Measured properties

KNO3 (III, along trigonal axis, along [111], 393 K) was studied experimentally, and its linear thermal expansion coefficient equals 333 10⁻⁶/K.
RbCl (Fm-3m, rock-salt, 6.809 K) was studied experimentally, and its linear thermal expansion coefficient equals 0.0022 10⁻⁶/K.
As measured, NbC0.99 is found to have a linear thermal expansion coefficient of 6.6 10⁻⁶/K.
As measured, MgTi2O5 (298 to 773 K) is found to have a linear thermal expansion coefficient of 8.2 10⁻⁶/K.
Lu2Si2O7 (thortveitite, type C, Ce-doped, along c) was studied experimentally, and its linear thermal expansion coefficient equals 2 10⁻⁶/K.
CaMoO4 (I41/a, powder, scheelite, in the basal plane, 623 K) was studied experimentally, and its linear thermal expansion coefficient equals 13 10⁻⁶/K.
Cr7C3 was studied experimentally, and its linear thermal expansion coefficient equals 12 10⁻⁶/K.
MgAl2O4 (spinel, mean value) was studied experimentally, and its linear thermal expansion coefficient equals 9 10⁻⁶/K.
Ir (290 to 373 K) was studied experimentally, and its linear thermal expansion coefficient equals 6.6 10⁻⁶/K.
As measured, GaSb (100 K) is found to have a linear thermal expansion coefficient of 2.8 10⁻⁶/K.
Si (300 K) was studied experimentally, and its linear thermal expansion coefficient equals 2.6 10⁻⁶/K.
UO2 (mean value) was studied experimentally, and its linear thermal expansion coefficient equals 10 10⁻⁶/K.